Task: give the experimental result for BP (cubic).
Answer: zone-centre LO phonon 827 cm⁻¹

Q: What zone-centre LO phonon has been measured for ZnS (zincblende)?
A: 350 cm⁻¹.

Q: What zone-centre LO phonon has been measured for InAs (F-43m, zincblende, 4 K)?
A: 243 cm⁻¹.

Q: What zone-centre LO phonon has been measured for ZnS?
A: 351 cm⁻¹.

Q: What zone-centre LO phonon has been measured for AlN (P63mc, film, wurtzite, A1, heteroepitaxial, residual stress)?
A: 890 cm⁻¹.

Task: give the experimental result for InP.
Answer: zone-centre LO phonon 349 cm⁻¹

Q: What zone-centre LO phonon has been measured for CdTe (polished on pitch, 80 K)?
A: 171 cm⁻¹.

Task: give the experimental result for GaAs (77 K).
Answer: zone-centre LO phonon 285 cm⁻¹

Q: What zone-centre LO phonon has been measured for InP?
A: 345 cm⁻¹.

Q: What zone-centre LO phonon has been measured for CsI (Pm-3m, CsCl type)?
A: 85 cm⁻¹.

Q: What zone-centre LO phonon has been measured for AlN (P63mc, wurtzite)?
A: 906 cm⁻¹.

Q: What zone-centre LO phonon has been measured for NaI (110 K)?
A: 167 cm⁻¹.